According to lab measurements, Y2Co14B (P42/mnm, tetragonal, 298 K) has a unit cell of c = 11.74 Å.
In the laboratory, Li1.1Nb0.9O1.9 (P63/mmc, powder, oxygen-deficient, O content from refined occupancy, 298 K) shows a unit cell of a = 2.9 Å, c = 10.46 Å.
According to lab measurements, V4Zn5 has a unit cell of a = 8.91 Å, c = 3.22 Å.
According to lab measurements, Sr3Cu2O5 (I4/mmm, oxygen content 5+δ) has a unit cell of a = 3.9 Å, c = 21.09 Å.
In the laboratory, Ru0.5Pd0.5Sb3 (Im-3, skutterudite) shows a unit cell of a = 9.3 Å.
In the laboratory, Li2CrO4(H2O)2 shows a unit cell of a = 7.75 Å, b = 12.01 Å, c = 5.51 Å.
According to lab measurements, ZnCr2O4 (Fd-3m, spinel) has a unit cell of a = 8.33 Å.
In the laboratory, Rb3PrF7 (Fm-3m, cubic) shows a unit cell of a = 9.54 Å.
According to lab measurements, CoAl0.5Fe1.5O4 (Fd-3m, powder, cubic spinel, 298 K) has a unit cell of a = 8.34 Å.
According to lab measurements, TlI (Pm-3m, B2, red high-temperature modification) has a unit cell of a = 4.19 Å.
According to lab measurements, CeCo4P9Ge3 (Im-3, filled skutterudite) has a unit cell of a = 7.93 Å.
In the laboratory, CrVO4 (P42/mnm, rutile, high-pressure form synthesised at 60000 at, 750 C) shows a unit cell of a = 4.55 Å, c = 2.88 Å.
In the laboratory, NaAlSi3O8 (low albite, triclinic, C-1 setting) shows a unit cell of a = 8.14 Å, b = 12.79 Å, c = 7.16 Å.
According to lab measurements, Y3Ga4CrO12 (Ia-3d, garnet) has a unit cell of a = 12.28 Å.
According to lab measurements, Al2Mn3(SiO4)3 (cubic) has a unit cell of a = 11.57 Å.
According to lab measurements, Li (γ, cF4, cold worked below 72 K) has a unit cell of a = 4.39 Å.